Mg(UO2)2(AsO4)2(H2O)12 (P42/n, novacekite I, X-ray density) by measurement -> density 3.13 g/cm³
Na6.91Ag1.09Ge4Se10 (monoclinic, X-ray density) by measurement -> density 4.117 g/cm³
Ge2Sb2Te5 (amorphous, film, as-deposited) by measurement -> density 5.86 g/cm³
LaAl3 by measurement -> density 4.12 g/cm³
ICl3 by measurement -> density 3.202 g/cm³
FePb5Sn3Sb2S14 (P-1, franckeite, calculated from X-ray cell) by measurement -> density 5.88 g/cm³
Na3Bi by measurement -> density 3.7 g/cm³
CaTi(SiO4)O (sphene, mineral, listed as specific gravity) by measurement -> density 3.5 g/cm³